Experiments find that SiC (3C, longitudinal) has an electron mass of 0.67 m_e.

Experiment gives ZnO (film, 4.5e+20 carriers per cm³, density-of-states, Al-doped, degenerate n-type) an electron mass of 0.47 m_e.

Experiment gives HgSe (F-43m, sphalerite) an electron mass of 0.029 m_e.

Experiment gives PbSe (Fm-3m, rock salt, longitudinal, 77 K) an electron mass of 0.08 m_e.